Reported measurements

As measured, Ge (Fd-3m, diamond, L-point minimum, longitudinal) is found to have an electron mass of 1.64 m_e. GaSb was studied experimentally, and its electron mass equals 0.043 m_e.